Ni2P (hexagonal, 298 K) | measured | standard entropy 77.4 J/(mol K)
Al2SiO5 (kyanite, 298.15 K) | measured | standard entropy 83.76 J/(mol K)
NH4SCN (298.15 K) | measured | standard entropy 140.2 J/(mol K)
C (P63/mmc, graphite, 298.15 K) | measured | standard entropy 5.74 J/(mol K)
UCd11 (298 K) | measured | standard entropy 583.5 J/(mol K)
CaAl2O4 (298.15 K) | measured | standard entropy 114.2 J/(mol K)
Al2S3 (P63mc, hexagonal, 298.15 K) | measured | standard entropy 116.9 J/(mol K)
CaFeSi2O6 (C2/c, hedenbergite, 298 K) | measured | standard entropy 175 J/(mol K)
Tm2O3 (298 K) | measured | standard entropy 139.75 J/(mol K)
OsO4 (white, 298 K) | measured | standard entropy 167.8 J/(mol K)
MgSiO3 (clinoenstatite, 298.15 K) | measured | standard entropy 67.768 J/(mol K)
ZnBr2 (298 K) | measured | standard entropy 136.9 J/(mol K)